Reported measurements

Researchers measured SnI4 (Pa-3) and found that its heat of fusion is 19.2 kJ/mol.
When Ni3B is measured, the heat of fusion is 72.28 kJ/mol.
When LiBr (cubic) is measured, the heat of fusion is 17.7 kJ/mol.
Researchers measured ZnTe and found that its heat of fusion is 51 kJ/mol.
When Na2O is measured, the heat of fusion is 46.86 kJ/mol.
When KBF4 is measured, the heat of fusion is 17.66 kJ/mol.
Researchers measured Gd (β) and found that its heat of fusion is 9.668 kJ/mol.
Researchers measured CrO3 and found that its heat of fusion is 15.77 kJ/mol.
Researchers measured Na and found that its heat of fusion is 2.52 kJ/mol.
When AuCl3 is measured, the heat of fusion is 12.98 kJ/mol.
When O2 (solid, at triple point) is measured, the heat of fusion is 0.4448 kJ/mol.
Researchers measured PH3 and found that its heat of fusion is 1.1 kJ/mol.
When WOF4 (monoclinic) is measured, the heat of fusion is 5 kJ/mol.
When Al is measured, the heat of fusion is 10.83 kJ/mol.
When Co is measured, the heat of fusion is 15.9 kJ/mol.
When Na is measured, the heat of fusion is 2.599 kJ/mol.
When CoSi is measured, the heat of fusion is 66.94 kJ/mol.
When SnI4 is measured, the heat of fusion is 18.1 kJ/mol.
Researchers measured V2O5 and found that its heat of fusion is 60.67 kJ/mol.
Researchers measured NaBr (cubic) and found that its heat of fusion is 25.52 kJ/mol.
Researchers measured Cd and found that its heat of fusion is 6.14 kJ/mol.
When Ga2Te3 is measured, the heat of fusion is 79 kJ/mol.
When Kr (solid) is measured, the heat of fusion is 1.51 kJ/mol.
When KNO3 (I) is measured, the heat of fusion is 10.096 kJ/mol.